compound	saturation magnetostriction (lab-measured) [10⁻⁶]
FeCo (along [100])	126
Fe80Ga10Al10 (polycrystal, directionally grown, zero prestress)	172
Fe0.311Ni0.689 (polycrystal, fcc, 70 wt% Ni, 87 K)	12.6
Y3Fe4.52Sc0.48O12 (along [111], 77 K)	-3.2